Values from experiment

Bi2S3 (orthorhombic) was studied experimentally, and its unit cell equals b = 11.17 Å, c = 11.35 Å.

HoCdIn (P63/mmc, CaIn2 type) was studied experimentally, and its unit cell equals a = 4.805 Å, c = 7.301 Å.